Experimental results

(ZrO2)0.974(Y2O3)0.026 (ceramic, tetragonal, sintered, density 5.835 g/cm3) by measurement -> Knoop hardness 11.1 GPa
C (Fd-3m, (001) face, diamond, type I, 1 kg load, along [100], 298 K) by measurement -> Knoop hardness 96 GPa